Values from experiment

compound	unit cell (experimental)
CoSe2 (Pa-3, C2 (pyrite type))	a = 5.85 Å
Al2Si2O5(OH)4 (dickite)	a = 5.14 Å, b = 8.88 Å, c = 14.34 Å